Measurements on C (cubic, 298 K) yield a shear modulus of 532.23 GPa.
By experiment, one obtains for CdS (greenockite, 298 K) a shear modulus of 16.9 GPa.